Experimental results

By experiment, one obtains for Co0.95Mn0.05 (interdiffusion, paramagnetic, Tc to 1423 K, for Co-Mn) an activation energy of diffusion of 273.2 kJ/mol.
By experiment, one obtains for ThO2 (low-temperature regime, for O, 1118 to 1473 K) an activation energy of diffusion of 73.6 kJ/mol.
Measurements on Fe (Fm-3m, polycrystal, γ, for V, 1393 to 1653 K) yield an activation energy of diffusion of 264.2 kJ/mol.
Measurements on Fe0.644Cr0.356 (polycrystal, for S, 1123 to 1473 K) yield an activation energy of diffusion of 177 kJ/mol.
By experiment, one obtains for Cu (Fm-3m, fcc, self-diffusion, for Cu) an activation energy of diffusion of 211 kJ/mol.
Measurements on Ni0.729Sb0.271 (polycrystal, β, for Ni, 873 to 1272 K) yield an activation energy of diffusion of 62 kJ/mol.
Measurements on Au (for Ag) yield an activation energy of diffusion of 176.8 kJ/mol.
By experiment, one obtains for Nb0.05U0.95 (polycrystal, for U, 1223 to 1323 K) an activation energy of diffusion of 142.4 kJ/mol.
By experiment, one obtains for Mg2SiO4 (forsterite, for O, along [010], 1548 to 1901 K) an activation energy of diffusion of 364.4 kJ/mol.
By experiment, one obtains for Ni (polycrystal, for W, 1373 to 1568 K) an activation energy of diffusion of 299.4 kJ/mol.
By experiment, one obtains for Ni (for Cu, 1320 to 1620 K) an activation energy of diffusion of 258 kJ/mol.
By experiment, one obtains for CaMgSi2O6 (diopside, 85Sr tracer, for Sr, along c, 1373 to 1573 K) an activation energy of diffusion of 405 kJ/mol.
By experiment, one obtains for Pr (polycrystal, α, for Au, 870 to 1015 K) an activation energy of diffusion of 82.5 kJ/mol.
By experiment, one obtains for Ag (for Pb) an activation energy of diffusion of 160 kJ/mol.
By experiment, one obtains for Ag (for Ne, 1073 to 1213 K) an activation energy of diffusion of 249.1 kJ/mol.
By experiment, one obtains for Ge (for As, 900 to 1200 K) an activation energy of diffusion of 232 kJ/mol.
Measurements on SiO2 (amorphous, effective water diffusivity, for H2O, 273 to 473 K) yield an activation energy of diffusion of 72.3 kJ/mol.
Measurements on Ni (polycrystal, paramagnetic region, for Co, 973 to 1463 K) yield an activation energy of diffusion of 270.9 kJ/mol.
By experiment, one obtains for Fe (bcc, for Fe) an activation energy of diffusion of 280.89 kJ/mol.
Measurements on Cu3Sn (ε, tracer, bulk, for Sn) yield an activation energy of diffusion of 79.7 kJ/mol.
Measurements on In0.2Pb0.8 (polycrystal, for Ag, 403 to 523 K) yield an activation energy of diffusion of 45 kJ/mol.
By experiment, one obtains for Ti (polycrystal, β, first term (Q1) of two-exponential fit, for Ta, 1187 to 1873 K) an activation energy of diffusion of 309.8 kJ/mol.
By experiment, one obtains for Al2O3 (lattice diffusion, undoped, for Al) an activation energy of diffusion of 510 kJ/mol.
By experiment, one obtains for Ni0.422Pd0.578 (chemical interdiffusion, for Ni, 900 to 1200 K) an activation energy of diffusion of 209.3 kJ/mol.